Laboratory data

VI2 (298 K) | experimental | formation enthalpy -264 kJ/mol
P (white, relative to red phosphorus, 298 K) | experimental | formation enthalpy 17.5 kJ/mol
B2S3 (298.15 K) | experimental | formation enthalpy -252.2 kJ/mol
ReCl5 (MoCl5 type) | experimental | formation enthalpy -372 kJ/mol
U3O8 (298 K) | experimental | formation enthalpy -3536 kJ/mol
ZnBr2 | experimental | formation enthalpy -329.7 kJ/mol
PuO2 (Fm-3m, fluorite, 298 K) | experimental | formation enthalpy -1055.8 kJ/mol
NH4I (298.15 K) | experimental | formation enthalpy -201.37 kJ/mol
Cr2O3 (hexagonal, 298 K) | experimental | formation enthalpy -1128.4 kJ/mol
NH4ClO4 (solid, 298 K) | experimental | formation enthalpy -295.8 kJ/mol
TaC (298 K) | experimental | formation enthalpy -144.1 kJ/mol
Ni3Sn4 (nominal composition Ni0.42Sn0.58, 298 K) | experimental | formation enthalpy -168 kJ/mol
ZrN | experimental | formation enthalpy -336.5 kJ/mol
Co3O4 (298 K) | experimental | formation enthalpy -878.6 kJ/mol
K2UO4 (298.15 K) | experimental | formation enthalpy -1920.7 kJ/mol
ReSi2 (tetragonal, uncertainty 31.4 kJ/mol, 298 K) | experimental | formation enthalpy -90.4 kJ/mol